Experimental results

Researchers measured Al2Te3 (approximate) and found that its melting point is 895 °C.
When AsI3 is measured, the melting point is 144 °C.
Researchers measured LiNO3(H2O)3 (congruent melting of hydrate) and found that its melting point is 29.88 °C.
When KCl (Fm-3m, cubic) is measured, the melting point is 771 °C.